Laboratory data

composition	standard entropy (measured) [cal/(mol K)]
Al2SiO5 (P-1, kyanite, 298 K)	20
Co(NH3)5Cl3 ([Co(NH3)5Cl]Cl2)	88
CaAl2Si2O7(OH)2(H2O) (lawsonite, 298 K)	57
Tl2O3 (298 K)	35
Pb2O(CO3) (298 K)	48
NaAlSi2O6(H2O) (analcime, 298 K)	56
W (298 K)	8
Ag2MoO4 (298 K)	51
FeTe0.9 (298 K)	19
CaSiO3 (β-wollastonite, 298 K)	20
SiO2 (low-cristobalite, 298 K)	10
SrSiO3 (298 K)	22
Mg7Si8O22(OH)2 (anthophyllite, 298 K)	134
NH4NO3 (ammonia-niter, 298 K)	36
Hg2Br2 (298 K)	49
C (Fd-3m, diamond, 298 K)	0.6